Reported measurements

## SiO2 (amorphous, fused silica, 298 K)
Experimental results
heat capacity: 42.3 J/(mol K)

## Ca(OH)2 (298 K)
Experimental results
heat capacity: 85 J/(mol K)

## Cu3As (298 K)
Experimental results
heat capacity: 93.1 J/(mol K)

## Be (298 K)
Experimental results
heat capacity: 16.6 J/(mol K)

## Be (mean over range, 273 to 373 K)
Experimental results
heat capacity: 18.49 J/(mol K)

## Cs (bcc)
Experimental results
heat capacity: 31.9 J/(mol K)

## PbCO3 (orthorhombic, 298 K)
Experimental results
heat capacity: 87.4 J/(mol K)

## SiO2 (coesite, 298 K)
Experimental results
heat capacity: 42.79 J/(mol K)

## AgCN (298 K)
Experimental results
heat capacity: 67 J/(mol K)

## K (304.7 K)
Experimental results
heat capacity: 29.839 J/(mol K)

## Pt (mean over 0 to 100 C, 273 to 373 K)
Experimental results
heat capacity: 26.1 J/(mol K)

## Eu2O3 (cubic)
Experimental results
heat capacity: 124.67 J/(mol K)